formula, source, density [kg/m³]
ICl3 (288 K), experimental, 3177
SnO (273 K), experimental, 6446
Tb (hexagonal), experimental, 8267
"NaF (solid at melting point, 1268 K)", experimental, 2420
W (25 um fibre), experimental, 19400
"S (Fddd, α, orthorhombic, A16, 333 K)", experimental, 2018.2
"Kr (solid, solid at melting point)", experimental, 2823
SrSO4 (celestite), experimental, 3970
Au (1200 K), experimental, 18440
Rb (293 K), experimental, 1531
"C (amorphous, film, a-C, dc sputtered without ion bombardment)", experimental, 2100
"BN (β, cubic)", experimental, 3480
"Ta2O5 (amorphous, film)", experimental, 7200
MoN, experimental, 9180
CoCl2 (298 K), experimental, 3360
"Mg5(OH)2(CO3)4(H2O)4 (hydromagnesite, monoclinic)", experimental, 2236
Pt (800 K), experimental, 21140
Ce (293 K), experimental, 6901
Fe (purified), experimental, 7800
"Yb2Si2O7 (C2/m, 293 K)", experimental, 6010
Al2TiO5, experimental, 3620
Fe (commercially pure iron), experimental, 7870
MnO(OH) (P21/c), experimental, 4400
NH4NO3 (I (cubic)), experimental, 1550